By experiment, one obtains for HoB6 (cubic, theoretical density) a density of 5.56 g/cm³.

By experiment, one obtains for Ca(PO3)2 (amorphous, melt-derived metaphosphate glass) a density of 2.69 g/cm³.